Reported measurements

By experiment, one obtains for CsI (Pm-3m, CsCl type, Hill average of measured single-crystal constants, 298 K) a Poisson's ratio of 0.26.